| Crystal | Band gap (eV) |
|---|---|
| B12As2 | 3.47 |
| Pb9As4S15 | 1.6 |